- Cs2PuCl6 (at 589 nm, middle principal value): refractive index (experimental) 1.728
- (NH4)3UO2F5 (at 589 nm, along c): refractive index (experimental) 1.49